Values from experiment

Q: What unit cell has been measured for Na2ZnSn2Se6 (orthorhombic)?
A: a = 24.605 Å, b = 13.516 Å, c = 7.603 Å.

Q: What unit cell has been measured for NaAlSi3O8 (powder, high-temperature triclinic albite, synthetic)?
A: a = 8.172 Å, b = 12.884 Å, c = 7.123 Å.